Values from experiment

Fe2(MoO4)3(H2O)8 (at 589 nm, ferrimolybdite, greatest principal value) was studied experimentally, and its refractive index equals 2.04.

As measured, NaAlCO3(OH)2 (at 589 nm, middle principal value) is found to have a refractive index of 1.542.

As measured, Ag3AsS3 (at 633 nm, proustite, in the basal plane) is found to have a refractive index of 3.02.

As measured, SiO2 (at 1681 nm, quartz, along c) is found to have a refractive index of 1.5342.

As measured, GaSb (zincblende, at photon energy near the band gap, 300 K) is found to have a refractive index of 3.82.

Se (film, visible) was studied experimentally, and its refractive index equals 3.1.

Na2Al2Si3O10(H2O)2 (at 589 nm, natrolite, single value listed for anisotropic crystal) was studied experimentally, and its refractive index equals 1.48.

As measured, La2O3 (film, at 2000 nm, substrate at about 300 C) is found to have a refractive index of 1.86.

As measured, CaCO3 (at 589 nm, calcite, along c, 293 K) is found to have a refractive index of 1.486.

K2H(IO3)2Cl (at 1064 nm, middle principal value) was studied experimentally, and its refractive index equals 1.74.

Pb3Cu(CrO4)(SiO3)(OH)4(H2O)2 (at 589 nm, macquartite, least principal value) was studied experimentally, and its refractive index equals 2.28.

Ca(UO2)2(AsO4)2(H2O)8 (at 589 nm, uranospinite, tetragonal variety, along c) was studied experimentally, and its refractive index equals 1.56.

As measured, Y3Al5O12 (Ia-3d, garnet, transparent region) is found to have a refractive index of 1.82.

As measured, Ca1.996Mn0.012Mg0.012Al2.001Fe0.990Ti0.004Si2.984O12(OH) (at 589 nm, epidote, natural, greatest principal value) is found to have a refractive index of 1.79.

MnF2 (at 435 nm, in the basal plane, 300 K) was studied experimentally, and its refractive index equals 1.4794.

As measured, Ca2Mn(AsO4)2(H2O)2 (at 589 nm, parabrandtite, middle principal value) is found to have a refractive index of 1.721.